Reported measurements

As measured, BaSiO3 (high-T BaGeO3 type, to BaSiO3(II), approximate) is found to have a transition pressure of 4 GPa.

Cs2Au2I6 (mixed-valence Au(I,III) to Au(II) single-valence state) was studied experimentally, and its transition pressure equals 5.5 GPa.

Ca (tP8 (Ca-IV), to oC8 (Ca-V), 298 K) was studied experimentally, and its transition pressure equals 143 GPa.

As measured, Na3Si136 (type II clathrate, to metallic phase of unidentified structure, irreversible, 298 K) is found to have a transition pressure of 10 GPa.

V2O5 (crystalline to amorphous) was studied experimentally, and its transition pressure equals 40 GPa.

As measured, Sr2IrO4 (I41/acd, tetragonal I41/acd, to orthorhombic Pbca) is found to have a transition pressure of 40.6 GPa.

GaPO4 (low-quartz, approximate, to proposed orthorhombic Cmcm structure, 298 K) was studied experimentally, and its transition pressure equals 11 GPa.

BiFeO3 (rhombohedral, from break in band gap versus pressure) was studied experimentally, and its transition pressure equals 3.4 GPa.